Experimental results

- IrSb3 (Im-3, skutterudite, p-type, 1173 K): hole mobility (experimental) 220 cm²/(V s)